Reported measurements

formula, source, diffusion prefactor D0 [cm²/s]
"Fe0.929Mn0.071 (for Fe, 1263 to 1513 K)", lab-measured, 0.11
"Fe (Im-3m, α, paramagnetic, for Sb, 1040 to 1173 K)", lab-measured, 440
"GaAs (intrinsic, As-rich 1 atm; 4 eV group of bimodal data, fit includes Al-Ga interdiffusion, for Ga)", lab-measured, 7
"Pr (polycrystal, β, for Au, 1073 to 1183 K)", lab-measured, 0.033
"Cd (anisotropic, for Cd)", lab-measured, 0.1
"Mo (chemical diffusion, 0-10 at.% Zr, for Zr, 1923 to 2108 K)", lab-measured, 1.6
"Al (self-diffusion, for Al)", lab-measured, 0.173
"Pb (for Pb, 479 to 595 K)", lab-measured, 0.69